Reported measurements

In the laboratory, Sr(BrO3)2(H2O) (monoclinic) shows a standard entropy of 283 J/(mol K).
In the laboratory, CaSO4 (β, 298 K) shows a standard entropy of 108 J/(mol K).
According to lab measurements, CaCrO4 (298 K) has a standard entropy of 133.9 J/(mol K).
In the laboratory, CdTiO3 (hexagonal, 298 K) shows a standard entropy of 104.6 J/(mol K).
According to lab measurements, CaMgSiO4 (Pnma, monticellite, 298 K) has a standard entropy of 108.1 J/(mol K).
In the laboratory, HgBr2 (orthorhombic, 298 K) shows a standard entropy of 170.3 J/(mol K).
According to lab measurements, Ag2Te (298 K) has a standard entropy of 154.8 J/(mol K).
According to lab measurements, AgGaS2 (298 K) has a standard entropy of 145.1 J/(mol K).
In the laboratory, Yb2O3 (298 K) shows a standard entropy of 133.1 J/(mol K).
In the laboratory, AuCl3 (monoclinic, 298.15 K) shows a standard entropy of 152 J/(mol K).
In the laboratory, LiBH4 shows a standard entropy of 75.81 J/(mol K).
According to lab measurements, Re (hcp, 298 K) has a standard entropy of 36.5 J/(mol K).
In the laboratory, CoB (298 K) shows a standard entropy of 30.6 J/(mol K).
According to lab measurements, Ta2C (298 K) has a standard entropy of 83.68 J/(mol K).
In the laboratory, AgF (298 K) shows a standard entropy of 83.68 J/(mol K).
According to lab measurements, Cu2S (298.15 K) has a standard entropy of 116.15 J/(mol K).
In the laboratory, Fe2TiO4 (ulvospinel, 298.15 K) shows a standard entropy of 180.4 J/(mol K).
In the laboratory, NiSO4 (298.15 K) shows a standard entropy of 101.3 J/(mol K).
In the laboratory, Dy (298 K) shows a standard entropy of 75.6 J/(mol K).
According to lab measurements, Na2TiO3 (A, 298 K) has a standard entropy of 121.75 J/(mol K).
In the laboratory, W (298 K) shows a standard entropy of 33.45 J/(mol K).
In the laboratory, HgO (red, 298 K) shows a standard entropy of 70.13 J/(mol K).
According to lab measurements, V (bcc, 298 K) has a standard entropy of 28.97 J/(mol K).
According to lab measurements, SrBr2 (298.15 K) has a standard entropy of 141.4 J/(mol K).
In the laboratory, PdTe2 (P-3m1, merenskyite, 298.15 K) shows a standard entropy of 126.6 J/(mol K).
In the laboratory, CaSiO3 (298 K) shows a standard entropy of 82.4 J/(mol K).
According to lab measurements, Sn (I41/amd, β (white tin), 298 K) has a standard entropy of 51.246 J/(mol K).
In the laboratory, Ca3Al2Si3O12 (grossular, 298 K) shows a standard entropy of 254.68 J/(mol K).
In the laboratory, La2O3 (298 K) shows a standard entropy of 128.03 J/(mol K).
According to lab measurements, Li (Im-3m, bcc (A2), 298 K) has a standard entropy of 28.03 J/(mol K).
According to lab measurements, KI (298.15 K) has a standard entropy of 106.3 J/(mol K).
According to lab measurements, Ni3Sn4 (δ, 298 K) has a standard entropy of 257.9 J/(mol K).